Reported measurements

| formula | heat of fusion [kJ/mol], lab-measured |
|---|---|
| ThCl4 (tetragonal) | 61.5 |
| Zn | 6.6 |
| Ca | 8.539 |
| Na2Ca2Si3O9 | 91.3 |
| Cu | 13.05 |
| CdTe | 57.4 |
| Ce | 5.179 |
| K | 2.43 |
| Sb4O6 (after cubic to orthorhombic transition at 570 C) | 110 |
| RbO2 | 20.9 |
| GdCl3 | 40.585 |
| GeS | 23.43 |